Values from experiment

composition, source, unit cell
"Fe2As (P4/nmm, Cu2Sb type)", measured, "a = 3.634 Å, c = 5.985 Å"
"FeTe (P63/mmc, NiAs type, 298 K)", measured, "a = 3.8 Å, c = 5.651 Å"
Sn17Zn7P22Br8 (clathrate-I), measured, a = 10.745 Å
"Mg3Pb3TeP2O14 (polycrystal, trigonal)", measured, "a = 8.401 Å, c = 5.213 Å"
"Rb2MnBr2Cl2 (I4/mmm, powder, K2NiF4 type)", measured, "a = 5.073 Å, c = 16.924 Å"
Na3NbO4 (monoclinic), measured, a = 12.23 Å
"Mo5Si3 (P63/mcm, hexagonal, stabilized by carbon)", measured, "a = 7.271 Å, c = 4.992 Å"
TiP2, measured, c = 8.258 Å
"CaAl2Si4O12(H2O)3.5 (leonhardite, monoclinic, C-centred cell)", measured, "a = 14.75 Å, b = 13.1 Å, c = 7.55 Å"
"GdBa2Cu3O7 (ceramic, orthorhombic YBa2Cu3O7 type)", measured, "a = 3.82 Å, b = 3.88 Å, c = 11.63 Å"
"Cu8GeSe6 (β, hexagonal)", measured, a = 7.307 Å
"Ho5Rh4Ge10 (P4/mbm, Sc5Co4Si10 type)", measured, "a = 12.934 Å, c = 4.26 Å"
"Al4C3 (R-3m, rhombohedral)", measured, "a = 3.325 Å, c = 24.94 Å"
ScCu3Se3, measured, "a = 3.898 Å, c = 6.267 Å"
"MnTiO3 (R-3, pyrophanite, ilmenite type, 298 K)", measured, "a = 5.155 Å, c = 14.18 Å"
"Ti5Ge3 (P63/mcm, D8_8)", measured, "a = 7.563 Å, c = 5.228 Å"
CrAs (MnP type), measured, "a = 6.223 Å, c = 3.486 Å"
Li3GaN2, measured, a = 9.605 Å
"Sr2MnWO6 (cubic, (NH4)3FeF6 type)", measured, a = 8.01 Å
Pt (fcc), measured, a = 3.92 Å
"SrV10O15 (BaV10O15 type, Ccmb setting)", measured, "a = 9.915 Å, b = 11.574 Å, c = 9.324 Å"
Al4C3, measured, "a = 3.33 Å, c = 24.94 Å"
Fe0.4SnMo6S8, measured, a = 9.22 Å
Ca(OH)2, measured, a = 3.58 Å
NpAl4 (orthorhombic), measured, "a = 4.42 Å, b = 6.26 Å, c = 13.71 Å"
"Ag0.53Pd0.47 (film, evaporated film annealed at 673 K, composition from X-ray fluorescence)", measured, a = 3.978 Å
MgAu (CsCl type), measured, a = 3.266 Å
"Mo0.4Re0.6 (P42/mnm, sigma)", measured, "a = 9.588 Å, c = 4.983 Å"
H3PO4(H2O)0.5, measured, "a = 7.94 Å, b = 12.94 Å"
"Mn (Fm-3m, γ, fcc)", measured, a = 3.84 Å
TiB2 (hexagonal), measured, c = 3.213 Å
"NaAlSi3O8 (low-temperature triclinic albite, natural sample)", measured, b = 12.788 Å